Measured properties

According to lab measurements, Mg2SiO4 (ceramic, corrected to zero porosity, 373 K) has a thermal conductivity of 5.373 W/(m K).